Experimental results

Task: give the experimental result for CuNb2O6 (orthorhombic).
Answer: Néel temperature 7.3 K

Task: give the experimental result for Cu3Y(SeO3)2O2Cl (Pmmn, francisite).
Answer: Néel temperature 35 K

Q: What Néel temperature has been measured for MgCu2O3?
A: 95 K.

Task: give the experimental result for CuCl2(H2O)2 (Pmna).
Answer: Néel temperature 4.3 K

Q: What Néel temperature has been measured for KCrF4 (α, upper of two successive transitions)?
A: 4 K.

Task: give the experimental result for DyMnO3 (orthorhombic perovskite).
Answer: Néel temperature 39 K

Q: What Néel temperature has been measured for CeCoGe3 (I4mm, BaNiSn3 type, highest of three successive transitions)?
A: 21 K.

Q: What Néel temperature has been measured for CaV2O4 (powder, calcium ferrite type)?
A: 78 K.

Task: give the experimental result for CrF2 (P21/c, distorted rutile).
Answer: Néel temperature 53 K

Task: give the experimental result for Sr2CoOsO6 (double perovskite, upper of two magnetic transitions).
Answer: Néel temperature 108 K

Task: give the experimental result for UAs2 (P4/nmm, Cu2Sb type).
Answer: Néel temperature 283 K

Task: give the experimental result for Gd2Sn2O7 (approximate).
Answer: Néel temperature 1 K

Q: What Néel temperature has been measured for FeOOH (γ)?
A: 50 K.

Task: give the experimental result for Cr0.934Ru0.066.
Answer: Néel temperature 522 K

Q: What Néel temperature has been measured for GdNi2P2?
A: 10.5 K.

Q: What Néel temperature has been measured for Sr2IrO4 (canted antiferromagnet, weak ferromagnetism)?
A: 240 K.